Values from experiment

composition	unit cell (experimental)
Sr5Al5Si21O2N35 (orthorhombic)	a = 23.614 Å, b = 7.487 Å, c = 9.059 Å
Nb3Cl5O2 (295 K)	a = 8.06 Å, b = 14.496 Å, c = 6.695 Å
CoGa2O4 (Fd-3m, spinel)	a = 8.326 Å
Pu2Co (Fe2P type, Co-rich limit)	a = 7.763 Å, c = 3.648 Å
CsDyP2O7	a = 7.907 Å, b = 10.959 Å, c = 8.809 Å
TbCo1.8B2 (I4/mmm, 298 K)	a = 3.567 Å, c = 9.489 Å
GdCo2B2C (298 K)	a = 3.549 Å, c = 10.491 Å
CuAg2PbBi6S13 (mummeite)	a = 13.47 Å, b = 4.06 Å, c = 21.63 Å
LiNbO3 (R3c, 297 K)	a = 5.148 Å, c = 13.863 Å
LaMg0.5Ge0.5O3 (perovskite, cubic or pseudocubic cell)	a = 3.9 Å
Fe0.97Ge0.03 (Im-3m, bcc, water quenched from 1000 K, about 0.03 at.% C added)	a = 2.876 Å
NH4Br (Pm-3m, α, CsCl type)	a = 4.05 Å
HoCo3H4 (R-3m, powder, PuNi3 type)	a = 5.24 Å, c = 26.4 Å
ThGeS (powder, tetragonal)	a = 3.93 Å
RbVBP2O8(OH) (monoclinic)	a = 9.379 Å, b = 8.33 Å, c = 9.67 Å
LaOI (P4/nmm, PbFCl type)	a = 4.144 Å, c = 9.126 Å
La(OH)3 (P63/m, Y(OH)3 type)	a = 6.52 Å, c = 3.86 Å
MnFe4 (P63/mmc, A3 (hcp), not an equilibrium phase)	a = 2.53 Å, c = 4.079 Å
NaMn2Zr(PO4)3 (orthorhombic, hydrothermally grown)	a = 9.29 Å, b = 7.17 Å, c = 6.05 Å
U (β, tetragonal, 993 K)	a = 10.763 Å, c = 5.652 Å
Fe2O3 (powder, β, cubic)	a = 9.404 Å
CaAl2Si2O8 (svyatoslavite)	a = 8.232 Å, b = 8.606 Å, c = 4.852 Å
LiPrS2 (Fm-3m, NaCl type)	a = 5.686 Å
Sn2Bi2Se5 (orthorhombic)	a = 4.203 Å, b = 13.899 Å, c = 32.056 Å
SiLi5N3 (Ia-3, fluorite superstructure)	a = 9.43 Å
Na4GeO4	a = 5.688 Å, b = 5.701 Å, c = 8.583 Å
MnGeO3 (enstatite type)	a = 19.267 Å, b = 9.248 Å, c = 5.477 Å
ZrGe2 (ZrSi2 type (C49))	a = 3.789 Å, b = 14.975 Å, c = 3.761 Å
SnBi4Te7 (trigonal)	c = 24.067 Å
NaTh2(AsO4)3 (monoclinic)	a = 17.972 Å, b = 6.997 Å, c = 8.245 Å
Mg2Ni (hexagonal)	a = 5.212 Å, c = 13.247 Å
KNaSO4 (aphthitalite)	a = 5.607 Å, c = 7.177 Å